Laboratory data

| compound | melting point [K], measured |
|---|---|
| ZnTl(PO3)3 (incongruent) | 842 |
| Mg2NiO3 | 2570 |
| KF (Fm-3m, rocksalt) | 1120 |
| SrCl2 (beta) | 1150 |
| TlSe (β, congruent) | 620 |
| UO2 (Fm-3m, fluorite, approximate) | 3120 |
| RbBr | 966 |
| Se | 494 |
| VC (Fm-3m, rock-salt) | 3020 |
| H2 (solid, 99.8% para-hydrogen, under own vapour pressure) | 14 |
| AgAlSe2 | 1220 |
| CaO | 3170 |
| PbS (Fm-3m, NaCl type) | 1400 |
| AgGaS2 | 1240 |
| SbBr3 (rhombic) | 370 |
| ZrC | 3840 |